EuNd2S4 (I-43d, Th3P4 type) | lab-measured | unit cell a = 8.6 Å
Na2CdGe2S6 (monoclinic) | lab-measured | unit cell b = 12.67 Å
Zn0.91Li0.09O (P63mc, ceramic, wurtzite, nominal Li content 0.1, refined 0.09, 293 K) | lab-measured | unit cell a = 3.25 Å, c = 5.21 Å
Mg2TiO4 (Fd-3m, powder, qandilite, 298 K) | lab-measured | unit cell a = 8.44 Å